Measured properties

In the laboratory, ZnS (middle temperature branch, for Zn, 1223 to 1303 K) shows an activation energy of diffusion of 75 kcal/mol. According to lab measurements, Pu (polycrystal, ε, for Ag, 753 to 913 K) has an activation energy of diffusion of 9.6 kcal/mol. According to lab measurements, V (for V, 1633 to 2103 K) has an activation energy of diffusion of 94.14 kcal/mol. In the laboratory, Fe2SiO4 (fayalite, for Mg, along c, 1173 to 1373 K) shows an activation energy of diffusion of 49.8 kcal/mol. According to lab measurements, SiO2 (amorphous, fused silica, Ilmenau silica glass, homogeneous region, under gamma irradiation, two temperatures only, for Na, 1473 to 1573 K) has an activation energy of diffusion of 6.62 kcal/mol. In the laboratory, Ca0.16Zr0.84O1.84 (for Ca) shows an activation energy of diffusion of 109 kcal/mol. In the laboratory, Co (polycrystal, γ, for Fe, 1223 to 1643 K) shows an activation energy of diffusion of 60.5 kcal/mol. According to lab measurements, Al0.903Ag0.097 (for Ag, 673 to 868 K) has an activation energy of diffusion of 28.9 kcal/mol. In the laboratory, Li (polycrystal, for Zn, 333 to 448 K) shows an activation energy of diffusion of 12.98 kcal/mol. According to lab measurements, TiC (Fm-3m, rock-salt, for Nb, 2208 to 2443 K) has an activation energy of diffusion of 84 kcal/mol. According to lab measurements, AgAl11O17 (β-Al2O3, for Ag, in the basal plane, 473 to 673 K) has an activation energy of diffusion of 4.05 kcal/mol. In the laboratory, V (for C) shows an activation energy of diffusion of 27.8 kcal/mol. According to lab measurements, Y (polycrystal, α, for Fe, 1173 to 1603 K) has an activation energy of diffusion of 20 kcal/mol. In the laboratory, Al (for He) shows an activation energy of diffusion of 36.5 kcal/mol. According to lab measurements, Cu (alloy 15-21 at% Al, for Al, 773 to 1123 K) has an activation energy of diffusion of 39.2 kcal/mol. In the laboratory, InSb (F-43m, zinc blende, for Te, 573 to 773 K) shows an activation energy of diffusion of 13.2 kcal/mol.